Measured properties

Q: What linear thermal expansion coefficient has been measured for MgTi1.6Zr0.4O5 (pseudobrookite, Cmcm setting, along c, 293 to 1293 K)?
A: 16.2 10⁻⁶/K.

Q: What linear thermal expansion coefficient has been measured for CeO2 (ceramic, cubic)?
A: 13 10⁻⁶/K.

Q: What linear thermal expansion coefficient has been measured for InN (P63mc, wurtzite, along a)?
A: 3.6 10⁻⁶/K.

Q: What linear thermal expansion coefficient has been measured for Th0.98U0.02O2 (Fm-3m, fluorite, 293 to 1173 K)?
A: 9.35 10⁻⁶/K.

Q: What linear thermal expansion coefficient has been measured for MgO (periclase, 1273 K)?
A: 14 10⁻⁶/K.

Task: give the experimental result for Pt (1900 K).
Answer: linear thermal expansion coefficient 14.9 10⁻⁶/K

Q: What linear thermal expansion coefficient has been measured for Nb?
A: 8 10⁻⁶/K.

Task: give the experimental result for MoSi2 (tetragonal, 298 to 1273 K).
Answer: linear thermal expansion coefficient 8.5 10⁻⁶/K

Q: What linear thermal expansion coefficient has been measured for KGd(WO4)2 (Yb-doped, principal axis of thermal expansion, along X3')?
A: 23.44 10⁻⁶/K.

Q: What linear thermal expansion coefficient has been measured for TiO2 (ceramic)?
A: 9.36 10⁻⁶/K.

Task: give the experimental result for MgO (100 to 1400 K).
Answer: linear thermal expansion coefficient 15.5 10⁻⁶/K

Q: What linear thermal expansion coefficient has been measured for LiF (20 K)?
A: 0.063 10⁻⁶/K.

Q: What linear thermal expansion coefficient has been measured for Si (amorphous, film, hydrogenated (a-Si:H), PECVD)?
A: 3 10⁻⁶/K.

Q: What linear thermal expansion coefficient has been measured for MgHfW3O12 (Pnma, orthorhombic, average linear, 400 to 873 K)?
A: -1.2 10⁻⁶/K.

Task: give the experimental result for TiAl (P4/mmm, L10).
Answer: linear thermal expansion coefficient 11.7 10⁻⁶/K

Q: What linear thermal expansion coefficient has been measured for ZrW2O8 (P213, cubic)?
A: -8.9 10⁻⁶/K.

Task: give the experimental result for SiC (film, 773 K).
Answer: linear thermal expansion coefficient 4.4 10⁻⁶/K

Task: give the experimental result for Al (99.4% purity).
Answer: linear thermal expansion coefficient 24 10⁻⁶/K

Q: What linear thermal expansion coefficient has been measured for Fe (commercial purity, 293 K)?
A: 11.7 10⁻⁶/K.

Task: give the experimental result for Fe84B16 (amorphous).
Answer: linear thermal expansion coefficient -0.1 10⁻⁶/K

Q: What linear thermal expansion coefficient has been measured for Fe (Im-3m, α, 600 K)?
A: 15.1 10⁻⁶/K.

Q: What linear thermal expansion coefficient has been measured for Nb (298 to 1366 K)?
A: 7.92 10⁻⁶/K.

Q: What linear thermal expansion coefficient has been measured for Y (along a, 500 K)?
A: 5.4 10⁻⁶/K.

Task: give the experimental result for Au0.525Cd0.475 (β' (orthorhombic), along c, 293 to 318 K).
Answer: linear thermal expansion coefficient -74 10⁻⁶/K